Experimental results

- CaAl2Si2O8 (anorthite): linear thermal expansion coefficient (lab-measured) 4.8 10⁻⁶/K
- SiO2 (P42/mnm, stishovite, along c, 291 to 873 K): linear thermal expansion coefficient (lab-measured) 3.8 10⁻⁶/K
- ThO2 (298 to 1273 K): linear thermal expansion coefficient (lab-measured) 9.44 10⁻⁶/K
- InN (P63mc, wurtzite): linear thermal expansion coefficient (lab-measured) 3.6 10⁻⁶/K
- Al (polycrystal, 99.98% purity, mean over range, 293 to 373 K): linear thermal expansion coefficient (lab-measured) 23.6 10⁻⁶/K
- Cr0.495V0.505 (well-annealed alloy, 50 wt% Cr, provisional values, 500 K): linear thermal expansion coefficient (lab-measured) 9.6 10⁻⁶/K
- ZrBe13 (polycrystal, 300 to 922 K): linear thermal expansion coefficient (lab-measured) 13.9 10⁻⁶/K
- ZrSi2 (mean, 298 to 1273 K): linear thermal expansion coefficient (lab-measured) 7.6 10⁻⁶/K
- BaTi4O9 (ceramic, commercial dielectric resonator ceramic): linear thermal expansion coefficient (lab-measured) 9.5 10⁻⁶/K
- Al (150 K): linear thermal expansion coefficient (lab-measured) 17.6 10⁻⁶/K
- BeO (323 K): linear thermal expansion coefficient (lab-measured) 5 10⁻⁶/K
- H2O (ice, 273 K): linear thermal expansion coefficient (lab-measured) 51 10⁻⁶/K
- ZrC0.98 (mean linear coefficient): linear thermal expansion coefficient (lab-measured) 7 10⁻⁶/K
- BN (F-43m, cubic): linear thermal expansion coefficient (lab-measured) 4.3 10⁻⁶/K
- Cu (polycrystal, 99.95% electrolytic, annealed): linear thermal expansion coefficient (lab-measured) 18 10⁻⁶/K
- Bi2Pt (α, 400 K): linear thermal expansion coefficient (lab-measured) 12.4 10⁻⁶/K